Experimental results

[experimental] KAlSi3O8 (microcline, 298 K): formation enthalpy = -946 kcal/mol